Values from experiment

Al2O3 (film, detonation-gun sprayed coating, 99% Al2O3, 2% porosity) | measured | Vickers hardness 1100 kgf/mm²
Pu2Co17 (P63/mmc, Th2Ni17 type) | measured | Vickers hardness 620 kgf/mm²
FeAs2 (löllingite, mean for natural mineral, range 421-963) | measured | Vickers hardness 742 kgf/mm²
TiAl3 | measured | Vickers hardness 450 kgf/mm²
TiB2 (microhardness, load-dependent, approximate guide value) | measured | Vickers hardness 3200 kgf/mm²
V4C3 (cubic, 298 K) | measured | Vickers hardness 2500 kgf/mm²
SiO2 (quartz, bulk mean at higher loads, medium polish 2 um) | measured | Vickers hardness 1027 kgf/mm²
RbTiOPO4 (50 g load, along [100]) | measured | Vickers hardness 640 kgf/mm²